Measured properties

- K2TiSi6O15 (davanite): unit cell (measured) a = 7.14 Å, b = 7.53 Å, c = 6.93 Å
- Ni3B7O13Br (orthorhombic boracite, 298 K): unit cell (measured) a = 8.522 Å, b = 8.513 Å, c = 12.041 Å